{"formula": "Mg2Al14O23 (Fd-3m, spinel, Hill average from single-crystal constants, 298 K)", "source": "measured", "longitudinal speed of sound [km/s]": 9.929}
{"formula": "TlPbI3 (along c)", "source": "measured", "longitudinal speed of sound [km/s]": 2.289}
{"formula": "FeCO3 (siderite, isotropic polycrystalline average)", "source": "measured", "longitudinal speed of sound [km/s]": 6.96}
{"formula": "SiO2 (ceramic, density 2.63 g/cm3)", "source": "measured", "longitudinal speed of sound [km/s]": 5.9}
{"formula": "FeS2 (Pa-3, pyrite)", "source": "measured", "longitudinal speed of sound [km/s]": 8.1}
{"formula": "SrCl2 (Fm-3m, fluorite)", "source": "measured", "longitudinal speed of sound [km/s]": 4.122}
{"formula": "CaCO3 (calcite, isotropic polycrystalline average)", "source": "measured", "longitudinal speed of sound [km/s]": 6.34}
{"formula": "NaCl (Fm-3m, rock salt, along [100])", "source": "measured", "longitudinal speed of sound [km/s]": 4.78}